Q: What unit cell has been measured for Ba2PbO4 (I4/mmm, K2NiF4 type)?
A: a = 4.3 Å, c = 13.3 Å.

Task: give the experimental result for CoSn2 (I4/mcm, C16).
Answer: unit cell a = 6.35 Å, c = 5.44 Å

Q: What unit cell has been measured for CdCO3 (R-3c, otavite)?
A: a = 4.91 Å, c = 16.2 Å.

Task: give the experimental result for Bi2.2Sr2Ca0.8Cu2O8 (orthorhombic).
Answer: unit cell a = 5.41 Å, b = 5.42 Å, c = 30.89 Å

Q: What unit cell has been measured for Na2Ca2(CO3)3 (shortite, 298 K)?
A: a = 4.96 Å, b = 11.03 Å, c = 7.12 Å.

Q: What unit cell has been measured for Ba4ErRu3O12 (R-3m, 12R)?
A: a = 5.86 Å, c = 29.01 Å.

Q: What unit cell has been measured for Ga (α, orthorhombic)?
A: a = 4.52 Å, b = 7.66 Å, c = 4.53 Å.

Task: give the experimental result for Ba2CoO4.
Answer: unit cell a = 7.65 Å, b = 5.85 Å, c = 10.34 Å

Task: give the experimental result for Gd2TiO5.
Answer: unit cell a = 10.48 Å, b = 3.75 Å, c = 11.33 Å

Task: give the experimental result for Au (Fm-3m, fcc, 298 K).
Answer: unit cell a = 4.07 Å

Task: give the experimental result for KSbMo2O8.
Answer: unit cell a = 5.01 Å, b = 7.42 Å, c = 10.3 Å

Task: give the experimental result for Ba8Zn8Ge38 (clathrate type I, slow cooled, 298 K).
Answer: unit cell a = 10.74 Å

Q: What unit cell has been measured for La2Mo2O9 (P213, β, cubic, 890 K)?
A: a = 7.2 Å.

Q: What unit cell has been measured for CsZnYbS3 (orthorhombic, 153 K)?
A: a = 3.95 Å, b = 15.28 Å, c = 10.44 Å.

Task: give the experimental result for Zn2NH4P3O10(H2O)7.
Answer: unit cell a = 10.53 Å, b = 10.74 Å, c = 8.5 Å

Task: give the experimental result for ThC (Fm-3m, rock salt).
Answer: unit cell a = 5.35 Å